Measured properties

According to lab measurements, Mg2SiO4 (γ) has a density of 3.559 g/cm³. In the laboratory, Pd (given as specific gravity, 293 K) shows a density of 12.02 g/cm³. According to lab measurements, NH4IO4 (291 K) has a density of 3.056 g/cm³. According to lab measurements, ICl3 has a density of 3.19 g/cm³. According to lab measurements, Na0.3K0.7Cl (directly measured bulk density, includes Schottky defects) has a density of 2.0117 g/cm³. According to lab measurements, Be (fibre) has a density of 1.9 g/cm³. In the laboratory, Sc (hexagonal) shows a density of 3 g/cm³. According to lab measurements, Ca(OH)2 (given as specific gravity) has a density of 2.24 g/cm³. According to lab measurements, Ca4Al6Si6O24CO3 (meionite, specific gravity) has a density of 2.78 g/cm³. In the laboratory, Zn2(PO4)(OH) (tarbuttite) shows a density of 4.12 g/cm³. According to lab measurements, Se (trigonal, 293 K) has a density of 4.808 g/cm³. According to lab measurements, Pb5(PO4)3Cl (pyromorphite) has a density of 7 g/cm³. According to lab measurements, Lu3Al5O12 (Ce-doped) has a density of 6.7 g/cm³. In the laboratory, N2H5NO3 (solid) shows a density of 1.64 g/cm³. In the laboratory, LiAlSi2O6 (spodumene, approximate specific gravity of natural mineral) shows a density of 3.2 g/cm³. In the laboratory, RbAl(SO4)2(H2O)12 (273 K) shows a density of 1.867 g/cm³. According to lab measurements, CaC2 has a density of 2.26 g/cm³. In the laboratory, Cs2TlVF6 (Fm-3m, powder, elpasolite) shows a density of 5.38 g/cm³. In the laboratory, CrB shows a density of 6.15 g/cm³. In the laboratory, Zn(OH)2 (P212121, orthorhombic) shows a density of 3.082 g/cm³. According to lab measurements, NbSe2 (P63/mmc, 2H) has a density of 6.3 g/cm³. In the laboratory, Gd3Al2Ga3O12 (Ia-3d, garnet, Ce-doped) shows a density of 6.63 g/cm³. In the laboratory, BaCO3 (synthetic) shows a density of 4.3 g/cm³. In the laboratory, Hg(NO3)2(H2O)0.5 shows a density of 4.4 g/cm³. In the laboratory, K2O (Fm-3m, CaF2 type) shows a density of 2.32 g/cm³. In the laboratory, La shows a density of 6.163 g/cm³. According to lab measurements, CuPb(SO4)(OH)2 (linarite, calculated from X-ray cell) has a density of 5.319 g/cm³. In the laboratory, Na8Al6Si6O24SO4 (nosean) shows a density of 2.35 g/cm³. In the laboratory, NaNH4HPO4(H2O)4 shows a density of 1.574 g/cm³. According to lab measurements, PtSi (Pnma, orthorhombic) has a density of 12.47 g/cm³. According to lab measurements, TeO2 (tellurite, orthorhombic) has a density of 5.7514 g/cm³. According to lab measurements, Sn (white tin, tetragonal) has a density of 7.287 g/cm³.